{"formula": "Ti0.65W0.35 (Im-3m, bcc)", "source": "measured", "unit cell": "a = 3.208 Å"}
{"formula": "Zn0.76Fe2.24O4.12 (γ, cation-deficient spinel)", "source": "measured", "unit cell": "a = 8.417 Å"}
{"formula": "Pd2As (α, monoclinic, natural mineral with 3.23 wt% Ag and 1.38 wt% Au)", "source": "measured", "unit cell": "a = 9.25 Å, b = 8.47 Å, c = 10.44 Å"}
{"formula": "SmS0.45Sb0.55 (298 K)", "source": "measured", "unit cell": "a = 6.11 Å"}
{"formula": "CuZn (Pm-3m, CsCl type (B2))", "source": "measured", "unit cell": "a = 2.956 Å"}
{"formula": "Rb2CO3 (monoclinic)", "source": "measured", "unit cell": "a = 7.344 Å, b = 10.116 Å, c = 5.873 Å"}
{"formula": "CeMn2.1Ni2.9 (F-43m, AuBe5 type)", "source": "measured", "unit cell": "a = 7.07 Å"}
{"formula": "Mg6MnO8 (Fm-3m)", "source": "measured", "unit cell": "a = 8.381 Å"}
{"formula": "CdTe (cubic)", "source": "measured", "unit cell": "a = 6.481 Å"}
{"formula": "Ni5As2", "source": "measured", "unit cell": "a = 6.8 Å, c = 12.48 Å"}
{"formula": "Te (hexagonal, helical chains)", "source": "measured", "unit cell": "c = 5.93 Å"}
{"formula": "Cu (polycrystal, mechanically ground surface, commercial-purity copper M1)", "source": "measured", "unit cell": "a = 3.616 Å"}
{"formula": "RbTlO2 (R-3m, CsCl2I type)", "source": "measured", "unit cell": "a = 3.458 Å, c = 19.14 Å"}
{"formula": "Zn1.6Cd0.4SnO4 (Fd-3m, spinel)", "source": "measured", "unit cell": "a = 8.76 Å"}
{"formula": "FeO (Fm-3m, B1 (NaCl type))", "source": "measured", "unit cell": "a = 4.294 Å"}
{"formula": "Sr0.5Ba0.5Nb2O6 (tetragonal)", "source": "measured", "unit cell": "a = 12.45 Å, c = 3.949 Å"}
{"formula": "PtFe (P4/mmm, tetraferroplatinum, tetraauricupride type, C-centred tetragonal cell, Z=2)", "source": "measured", "unit cell": "a = 3.85 Å, c = 3.693 Å"}
{"formula": "NaAlSi3O8 (monalbite, high-temperature form)", "source": "measured", "unit cell": "b = 12.98 Å"}
{"formula": "Sr3Ce(PO4)(CO3)3 (daqingshanite-(Ce), trigonal)", "source": "measured", "unit cell": "a = 10.058 Å, c = 9.225 Å"}
{"formula": "Al42Cu68Y10 ((Al0.42Cu0.58)11Tb type)", "source": "measured", "unit cell": "a = 14.275 Å, b = 14.859 Å, c = 6.565 Å"}
{"formula": "(NH4)Ga2Ni(PO4)3(H2O)2 (monoclinic)", "source": "measured", "unit cell": "a = 13.216 Å, b = 10.237 Å, c = 8.859 Å"}
{"formula": "ThS2.5 (tetragonal)", "source": "measured", "unit cell": "a = 5.43 Å, c = 10.15 Å"}
{"formula": "Na2Cu(CO3)2(H2O)3 (chalconatronite)", "source": "measured", "unit cell": "a = 13.72 Å, b = 6.12 Å, c = 9.7 Å"}
{"formula": "FeSn (P63/mmc, γ, NiAs type, 298 K)", "source": "measured", "unit cell": "c = 5.244 Å"}
{"formula": "KCuBr3", "source": "measured", "unit cell": "a = 4.28 Å, b = 14.43 Å"}
{"formula": "Ni6Al2(CO3)(OH)16(H2O)4 (takovite)", "source": "measured", "unit cell": "a = 6.04 Å, c = 45.16 Å"}
{"formula": "Dy(Fe0.71Mo0.29)12 (I4/mmm, ThMn12 type)", "source": "measured", "unit cell": "a = 8.574 Å, c = 4.8 Å"}
{"formula": "SnSe (film, orthorhombic, from Se-enriched and stoichiometric precursors, Sn-deficient film, 298 K)", "source": "measured", "unit cell": "a = 11.48 Å, b = 4.17 Å, c = 4.39 Å"}
{"formula": "RbHg(NO2)3 (perovskite, cubic or pseudocubic cell)", "source": "measured", "unit cell": "a = 5.45 Å"}
{"formula": "Sr(Co0.33Nb0.67)O3 ((NH4)3FeF6 type ordered perovskite)", "source": "measured", "unit cell": "a = 8.01 Å"}
{"formula": "LaNi2B2C (I4/mmm, 298 K)", "source": "measured", "unit cell": "c = 9.861 Å"}
{"formula": "Sm2Zr2O7 (Fd-3m, powder, pyrochlore)", "source": "measured", "unit cell": "a = 10.575 Å"}